Reported measurements

SiO2 (amorphous, fused quartz) | measured | transverse speed of sound 3764 m/s
ZnO (ceramic, conventionally sintered, extrapolated to zero porosity) | measured | transverse speed of sound 2868 m/s
TiO2 (P42/mnm, rutile, polarized in (001) plane; from elastic constants, along [001]) | measured | transverse speed of sound 5424 m/s
K0.8Na0.2NbO3 ([001]C-poled, polarised perpendicular to poling (c66), along [100]) | measured | transverse speed of sound 4370 m/s
TeO2 (along [110]) | measured | transverse speed of sound 616 m/s
Mg (mean value) | measured | transverse speed of sound 3050 m/s
Ag (from measured elastic properties) | measured | transverse speed of sound 1590 m/s
Cu0.7Zn0.3 (brass, 70 Cu 30 Zn) | measured | transverse speed of sound 2110 m/s
SiC (ceramic, 1.8% porosity) | measured | transverse speed of sound 7600 m/s
Rb | measured | transverse speed of sound 770 m/s
BaAg2SnSe4 | measured | transverse speed of sound 1444 m/s
Si (Fd-3m, diamond, fast transverse mode, along [110], 298 K) | measured | transverse speed of sound 5824 m/s
Zn (polycrystal) | measured | transverse speed of sound 2420 m/s
Zn4Si2O7(OH)2(H2O) (hemimorphite, single observed shear mode, near a-c plane; along = direction cosines, along [0.409,-0.016,-0.912], 298 K) | measured | transverse speed of sound 3159 m/s
Ni (polycrystal, unmagnetized) | measured | transverse speed of sound 2990 m/s
Zn4Si2O7(OH)2(H2O) (hemimorphite, single observed shear mode, near b-c plane; along = direction cosines, along [-0.025,1.000,-0.003], 298 K) | measured | transverse speed of sound 2164 m/s
SiO2 (quartz, AT-cut, shear mode, along AT-cut normal) | measured | transverse speed of sound 3320 m/s
Ni | measured | transverse speed of sound 2990 m/s
(SnS)1.2(TiS2)2 (polycrystal, VT1 mode, governed by interlayer bonding, textured polycrystal, in the basal plane) | measured | transverse speed of sound 1578 m/s
Ba0.917Ca0.083TiO3 (ceramic, poled ceramic, constant D (piezoelectrically stiffened), 298 K) | measured | transverse speed of sound 3240 m/s
LaFe3CoSb12 (filled skutterudite, 298 K) | measured | transverse speed of sound 2661 m/s